Measured properties

[measured] CeTiTaO6 (ceramic, microwave): static permittivity = 46
[measured] BaTiO3 (film, evaporated ferroelectric film): static permittivity = 820
[measured] Ba2Nd4Ti6Ta4O30 (ceramic, tungsten bronze, at 1 MHz, 298 K): static permittivity = 140
[measured] HfO2 (film, tetragonal, approximate, doped with 10 at% Er or Dy): static permittivity = 28
[measured] Mg2SiO4 (ceramic, forsterite, insulator ceramic, not fully dense, at 1 MHz, 293 K): static permittivity = 6
[measured] CaSiO3 (wollastonite): static permittivity = 6
[measured] TiO2 (ceramic, typical value for capacitor ceramic): static permittivity = 100
[measured] Pb0.6Sr0.4Ti0.4Zr0.6O3 (film, perovskite, at 10 kHz, maximum over DC bias sweep, annealed at 650 C, 298 K): static permittivity = 220
[measured] Ge: static permittivity = 17
[measured] ZrO2 (film, at 1 MHz, sol-gel, mixed tetragonal and monoclinic, strong frequency dispersion): static permittivity = 12
[measured] Na0.5Nd0.5TiO3 (ceramic, perovskite, at 2-3 GHz, nominal Na0.55Nd0.5TiO3 (excess Na), sintered at 1300 C, 298 K): static permittivity = 110
[measured] Se (amorphous, 1 kHz to 25 GHz, 298 K): static permittivity = 6
[measured] KTaO3 (Pm-3m, ceramic, cubic perovskite, low-temperature maximum, initial K/Ta = 1.02, about 88% dense): static permittivity = 4000
[measured] CaSO4(H2O)2 (tensor component 33, 298 K): static permittivity = 10
[measured] KCl: static permittivity = 4.8
[measured] Ag3AsS3 (proustite, clamped, constant strain, in the basal plane): static permittivity = 20
[measured] CaSO4 (anhydrite, axes in Bbmm setting, along c): static permittivity = 5.4
[measured] CaSO4 (anhydrite, at about 100 MHz, along b): static permittivity = 5.7
[measured] BaTiO3 (ceramic, tetragonal, approximate, 298 K): static permittivity = 2000
[measured] K2CO3 (at about 25 MHz): static permittivity = 5.6
[measured] Pr2O3 (film): static permittivity = 31
[measured] Ba4.2(Sm0.8Nd0.2)9.2Ti18O54 (ceramic, microwave frequency): static permittivity = 84
[measured] BeO (ceramic, microwave substrate ceramic): static permittivity = 6.3
[measured] TiO2 (tetragonal, at 9 GHz, in the basal plane): static permittivity = 91
[measured] Bi0.98Sr0.02Fe0.98Mn0.02O3 (R3c, film, rhombohedrally distorted perovskite, at 100 kHz, annealed at 525 C): static permittivity = 232
[measured] NdW0.5Ti1.5O6 (ceramic, at microwave frequency): static permittivity = 42
[measured] Ca(Gd0.5Nb0.5)O3 (ceramic, perovskite, microwave frequency): static permittivity = 26
[measured] LiNbO3 (trigonal, constant stress, along c): static permittivity = 29
[measured] BeO (ceramic, beryllia substrate): static permittivity = 6
[measured] PtSb2 (Pa-3, cubic): static permittivity = 32
[measured] Hf0.008Zr0.992TiO4 (ceramic, low-temperature form, at 50.12 kHz, 98% dense): static permittivity = 40
[measured] LiNbO3 (unclamped (constant stress), in the basal plane, 298 K): static permittivity = 78